Measured properties

Al (along [111]) | measured | Young's modulus 76 GPa
C (amorphous, film, amorphous carbon (a-C), cathodic arc, 400 nm thick on Si) | measured | Young's modulus 300 GPa
Sc (hcp, 298 K) | measured | Young's modulus 81 GPa
Be (fibre, tensile modulus) | measured | Young's modulus 303 GPa
Si3N4 (ceramic, hot pressed, 0.1% open porosity) | measured | Young's modulus 300 GPa
Cu (polycrystal, randomly oriented grains) | measured | Young's modulus 110 GPa
SiO2 (amorphous, pure silica glass fibre) | measured | Young's modulus 69 GPa
Al2O3 (ceramic) | measured | Young's modulus 350 GPa
Al2O3 (R-3c, ceramic, corundum, sintered) | measured | Young's modulus 400 GPa
Al | measured | Young's modulus 72 GPa
SiC (α) | measured | Young's modulus 457 GPa
Te0.068Se0.932 (amorphous) | measured | Young's modulus 10 GPa
TiB2 (ceramic, 293 K) | measured | Young's modulus 538 GPa
W (Im-3m, polycrystal, bcc, random crystal orientations) | measured | Young's modulus 393 GPa
Sc | measured | Young's modulus 74 GPa
Si3N4 (α, whisker, supplier's data) | measured | Young's modulus 385 GPa
Hf (low reliability) | measured | Young's modulus 138 GPa
Al2O3 (ceramic, transparent, porosity below 0.03%, grain size about 500 nm) | measured | Young's modulus 400 GPa
GaAs (along [100], 298 K) | measured | Young's modulus 85 GPa
W (bcc) | measured | Young's modulus 411 GPa
CsBr (polycrystal, cubic, 293 K) | measured | Young's modulus 23 GPa
Cu (Fm-3m, fcc) | measured | Young's modulus 115 GPa
Sn (300 K) | measured | Young's modulus 48 GPa
Ni (Fm-3m, fcc) | measured | Young's modulus 210 GPa